ZnAs2 (P21/c) | experimental | melting point 771 °C
LuVO4 (I41/amd) | experimental | melting point 1800 °C